Measured properties

According to lab measurements, Nd (P63/mmc, α, double close-packed hexagonal, Curie-Weiss fit above 35 K, for Nd) has an effective paramagnetic moment of 3.45 μB.

According to lab measurements, CaLaBaCu2.97Fe0.03O7 (Curie-Weiss fit 80-300 K, whole moment assigned to Fe, for Fe) has an effective paramagnetic moment of 4.46 μB.

According to lab measurements, SrFeO2.79 (average over Fe3+ and Fe4+, 58% Fe4+, for Fe) has an effective paramagnetic moment of 4.38 μB.

According to lab measurements, ZnMn2O4 (for Mn) has an effective paramagnetic moment of 4.74 μB.

According to lab measurements, Pd0.97Gd0.03 (for Gd) has an effective paramagnetic moment of 8 μB.

According to lab measurements, V2O3 (metallic state, above 550 K, Curie-Weiss fit with constant term, for V, in the basal plane) has an effective paramagnetic moment of 2.603 μB.

According to lab measurements, UOSe (Curie-Weiss fit above 300 K, for U) has an effective paramagnetic moment of 3.3 μB.

According to lab measurements, MnAl (for Mn) has an effective paramagnetic moment of 3.17 μB.